As measured, Mg1.81Fe0.19SiO4 (olivine, along a) is found to have a longitudinal speed of sound of 9.74 km/s.

NH4Cl (solid, at 10 MHz, along [110], 297 K) was studied experimentally, and its longitudinal speed of sound equals 4.605 km/s.

As measured, GaAs (along [100], 293 K) is found to have a longitudinal speed of sound of 4.71 km/s.

As measured, SiO2 (quartz) is found to have a longitudinal speed of sound of 6.05 km/s.

Mg0.85Fe0.15SiO3 (orthopyroxene, quasi-longitudinal, along [110]) was studied experimentally, and its longitudinal speed of sound equals 7.991 km/s.

MgSiO3 (orthorhombic perovskite, direction given as direction cosines to a, b, c, along [-0.0317 -0.4291 0.9027], 298 K) was studied experimentally, and its longitudinal speed of sound equals 10.54 km/s.

CaMg(CO3)2 (dolomite, isotropic polycrystalline average) was studied experimentally, and its longitudinal speed of sound equals 7.34 km/s.

As measured, KI (at about 1 GHz, along [101]) is found to have a longitudinal speed of sound of 2.475 km/s.

As measured, CdS (300 K) is found to have a longitudinal speed of sound of 4.5 km/s.

CsCl (along [110], 293 K) was studied experimentally, and its longitudinal speed of sound equals 2.78 km/s.

As measured, RbBr (Fm-3m, rock salt, Hill average of single-crystal constants, 295 K) is found to have a longitudinal speed of sound of 2.585 km/s.

As measured, K (quasi-isotropic, 298 K) is found to have a longitudinal speed of sound of 2.275 km/s.

As measured, HIO3 (α) is found to have a longitudinal speed of sound of 2.44 km/s.

Zn (isotropic solid, 293 K) was studied experimentally, and its longitudinal speed of sound equals 4.17 km/s.

As measured, EuTe (Fm-3m, along [110], 77.6 K) is found to have a longitudinal speed of sound of 3.19 km/s.

CdS (hexagonal, along [11-20]) was studied experimentally, and its longitudinal speed of sound equals 4.17 km/s.

As measured, (Fe0.63Mg0.29Ca0.08)3Al2Si3O12 (Ia-3d, garnet, along [110]) is found to have a longitudinal speed of sound of 8.34 km/s.

Cu0.7Zn0.3 (yellow brass, Cu/Zn = 7/3) was studied experimentally, and its longitudinal speed of sound equals 4.7 km/s.

NaCl (along [111]) was studied experimentally, and its longitudinal speed of sound equals 4.37 km/s.

SrTiO3 (along [111]) was studied experimentally, and its longitudinal speed of sound equals 8.1 km/s.

As measured, LaFe4Sb12 (Im-3, skutterudite, 99% dense, 298 K) is found to have a longitudinal speed of sound of 4.6 km/s.

Ta2O5 (film, textured polycrystalline sputtered film) was studied experimentally, and its longitudinal speed of sound equals 4.8 km/s.

Pb (approximate) was studied experimentally, and its longitudinal speed of sound equals 2.2 km/s.

CsCl (along [100], 293 K) was studied experimentally, and its longitudinal speed of sound equals 3.02 km/s.